{"formula": "Cs3Sb (film, photoemission threshold of photocathode)", "source": "experimental", "ionisation energy [eV]": 2}
{"formula": "Ge ((111) face, 2x1 reconstruction)", "source": "experimental", "ionisation energy [eV]": 4.8}
{"formula": "SnO2", "source": "experimental", "ionisation energy [eV]": 7.9}
{"formula": "CuInS2", "source": "experimental", "ionisation energy [eV]": 5}
{"formula": "Kr (solid, 4.2 K)", "source": "experimental", "ionisation energy [eV]": 12}
{"formula": "MoO3 (film, 100 A film evaporated in situ on MAPbI3)", "source": "experimental", "ionisation energy [eV]": 9.6}
{"formula": "CuSCN", "source": "experimental", "ionisation energy [eV]": 5.3}
{"formula": "GaAs", "source": "experimental", "ionisation energy [eV]": 5.5}
{"formula": "CsAu (photoemission threshold)", "source": "experimental", "ionisation energy [eV]": 4}
{"formula": "LiF", "source": "experimental", "ionisation energy [eV]": 13}
{"formula": "GaAs ((001) face, 4x6 reconstruction, work function plus Fermi level position)", "source": "experimental", "ionisation energy [eV]": 5.7}